composition & method & density [g/cm³] \\
\hline
Pd (fc cubic, 293 K) & experiment & 12 \\
NaBe4SbO7 (P63mc, swedenborgite, calculated from lattice constants) & experiment & 4.316 \\
NiO (bunsenite, periclase group) & experiment & 6.808 \\
CaHo2Te4 (CaHo2Se4 type, rhombohedral) & experiment & 6.15 \\
BaCeO3 (perovskite type) & experiment & 6.355 \\
Co (printed as specific gravity) & experiment & 8.9 \\
BaSO4 (barite) & experiment & 4.51 \\
AlF3(H2O)3 (beta, tetragonal) & experiment & 2.09 \\
OsCl4 (P4332, cubic) & experiment & 4.38 \\
K2Se (Fm-3m, C1 type) & experiment & 2.251 \\
Pt5Se4 (P21/c, luberoite, measured specific gravity, synthetic) & experiment & 12.79 \\
AgGaS2 (I-42d, chalcopyrite) & experiment & 4.72 \\